Reported measurements

- (CeO2)0.9(Y2O3)0.1 (for O, 773 to 973 K): activation energy of ionic conduction (experimental) 95 kJ/mol
- (CeO2)0.9(Sm2O3)0.1 (fluorite, 10 mol% Sm2O3 doped, for O): activation energy of ionic conduction (experimental) 75 kJ/mol
- Li5La3Nb2O12 (polycrystal, garnet-related, for Li): activation energy of ionic conduction (experimental) 41 kJ/mol
- AgI (I, for Ag): activation energy of ionic conduction (experimental) 4.9 kJ/mol
- Li1.3Al0.3Ti1.7(PO4)3 (ceramic, NASICON type, bulk (grain) component, for Li): activation energy of ionic conduction (experimental) 28 kJ/mol
- Li10GeP2S12 (for Li): activation energy of ionic conduction (experimental) 24 kJ/mol
- SrCe0.95Tb0.05O3 (in dry 10% CH4 + 90% He, for H, 773 to 1173 K): activation energy of ionic conduction (experimental) 49 kJ/mol
- LiAl11O17 (P63/mmc, beta alumina, high-temperature region, from Arrhenius fit of conductivity times T, for Li, 453 to 1073 K): activation energy of ionic conduction (experimental) 36 kJ/mol
- NaI (intrinsic, for Na): activation energy of ionic conduction (experimental) 118 kJ/mol
- RbAg4I5 (P4132, for Ag, 208 to 330 K): activation energy of ionic conduction (experimental) 12 kJ/mol
- Li10.35Ge1.35P1.65S12 (LGPS type, for Li): activation energy of ionic conduction (experimental) 27 kJ/mol